Laboratory data

- TeO2 (relative to I-125 in Cu source, for Te): isomer shift (measured) 0.8 mm/s
- MgTiO3 (relative to Fe metal; dilute Fe probe, for Fe, 298 K): isomer shift (measured) 1.07 mm/s
- SnS (relative to BaSnO3, for Sn, 295 K): isomer shift (measured) 3.53 mm/s
- Nd5Fe2B6 (vs alpha-Fe, for Fe, 4.2 K): isomer shift (measured) 0.35 mm/s
- NH4FeF4 (powder, relative to α-Fe at room temperature, for Fe, 78 K): isomer shift (measured) 0.56 mm/s
- (Y0.70Ca0.30)Sr2Cu2.78Fe0.01(PO4)0.21O6.16 (Pmmm, polycrystal, vs metallic Fe at RT; species H, Fe with P near neighbour, for Fe, 298 K): isomer shift (measured) -0.166 mm/s
- Na2MnFeF7 (relative to 57Co-Pd, two Fe sites unresolved, for Fe, 158 K): isomer shift (measured) 0.343 mm/s
- FeSn0.01Sb1.99 (relative to alpha-Fe, for Fe, 300 K): isomer shift (measured) 0.44 mm/s